Laboratory data

[measured] U (Cmcm, polycrystal, α): Young's modulus = 204.96 GPa